formula	density (measured) [g/cm³]
LiBH4 (orthorhombic, 298 K)	0.66